Values from experiment

compound	heat of adsorption (measured) [eV]
Cu (fcc, per H atom, relative to free H atom, for H)	2.4
W (evaporation energy of adsorbed atoms, for Na)	2.7
W (low coverage, for Ba)	3.5
Re (polycrystal, per positive ion, desorbed as ion, low coverage, for Na+)	2.8
Mo (polycrystal, mean desorption energy, neutrals and ions averaged, for K)	2.5
Pt (desorption energy, sub-monolayer, for N2O)	0.24
BN (hexagonal, differential heat, limit of zero coverage, for CFCl3, 257.2 K)	0.27
W (low coverage, for Cs)	2.8
Co (P63/mmc, (0001) face, hcp, for CO)	1.4
Cu (extended surface, bulk limit for clusters, for CO)	0.58
W ((100) face, single adatom binding energy, derived from desorption field relative to W adatom, for Pd)	4.2
W (adsorbed and desorbed as positive ion, for Rb+)	2.1